Reported measurements

[measured] CdTe (zone-refined, sealed-ingot, 20 K): electron mobility = 57000 cm²/(V s)
[measured] CdO (film, 3.9e+19 carriers per cm³, n-type, SGDC-grown, Hall, 298 K): electron mobility = 8 cm²/(V s)
[measured] ZnO (film, 5e+19 carriers per cm³, Ga-doped, N-implanted 5e15 cm-2, annealed in N2 at 400 C, residual implant damage, Hall, 298 K): electron mobility = 0.7 cm²/(V s)
[measured] GaAs (1.1e+16 carriers per cm³, n-type, Cr-doped, neutron transmutation doped, annealed 800 C, Hall, 300 K): electron mobility = 2380 cm²/(V s)
[measured] ZnO (film, 8.3e+20 carriers per cm³, F and Ga co-doped, 1 and 1 wt.% in source pellet, deposited at 100 C, Hall): electron mobility = 16.5 cm²/(V s)
[measured] Cd3As2 (amorphous, film, 3.3e+18 carriers per cm³, Hall, 300 K): electron mobility = 300 cm²/(V s)
[measured] SiC (P63mc, 1e+13 carriers per cm³, 6H, n-type, 77 K): electron mobility = 710 cm²/(V s)
[measured] GaAs (film, 3.4e+14 carriers per cm³, n-type epitaxial layer, Hall, 300 K): electron mobility = 6700 cm²/(V s)
[measured] In2O3 (film, 1.1e+20 carriers per cm³, Sn-doped, 10 wt% SnO2 target): electron mobility = 23.2 cm²/(V s)
[measured] ZnO (film, 5e+20 carriers per cm³, Ga-doped, 3 wt% Ga2O3, higher oxygen pressure): electron mobility = 29 cm²/(V s)
[measured] Sn (α): electron mobility = 2000 cm²/(V s)
[measured] GaN (film, 1.6e+17 carriers per cm³, n-type, undoped, after hydrogen plasma passivation, Hall, 298 K): electron mobility = 303 cm²/(V s)
[measured] SnO2 (8.5e+15 carriers per cm³, undoped, CVT-grown, Hall, 298 K): electron mobility = 260 cm²/(V s)
[measured] Cd0.6Hg0.4Te (5e+14 carriers per cm³, n-type, undoped, THM-grown, 300 K): electron mobility = 2000 cm²/(V s)
[measured] SiC (P63mc, film, 2.5e+19 carriers per cm³, 4H, n-type, N-doped epilayer, Hall): electron mobility = 45 cm²/(V s)
[measured] GaAs (2e+16 carriers per cm³, n-type, bulk, 145 K): electron mobility = 6100 cm²/(V s)